Values from experiment

As measured, Cu2FeGeS4 (I-42m, briartite) is found to have a unit cell of a = 5.325 Å, c = 10.51 Å.
MnFe2(PO4)2(OH)2(H2O)8 (pseudolaueite) was studied experimentally, and its unit cell equals a = 9.647 Å, c = 10.194 Å.
Sr10(CrO4)6F2 (P63/m, apatite) was studied experimentally, and its unit cell equals a = 9.956 Å, c = 7.437 Å.
As measured, Ba5Si8O21 (monoclinic) is found to have a unit cell of c = 13.915 Å.
As measured, B (hexagonal cell, 141 atoms) is found to have a unit cell of a = 10.932 Å, c = 23.819 Å.
GdB2 (P6/mmm, AlB2 type) was studied experimentally, and its unit cell equals a = 3.318 Å.
Nb0.703Rh0.297 (P42/mnm, σ) was studied experimentally, and its unit cell equals a = 9.869 Å, c = 5.106 Å.
As measured, NH4NO3 (IV) is found to have a unit cell of b = 5.436 Å.
As measured, ZrO2 (P42/nmc, powder, tetragonal) is found to have a unit cell of a = 3.607 Å, c = 5.176 Å.
As measured, NaNO3 (calcite type (NaNO3 structure), hexagonal cell, 583 K) is found to have a unit cell of c = 17.607 Å.
Sr(Mg0.5U0.5)O3 ((NH4)3FeF6 type) was studied experimentally, and its unit cell equals a = 8.19 Å.
TiB2 (hexagonal) was studied experimentally, and its unit cell equals a = 3.026 Å.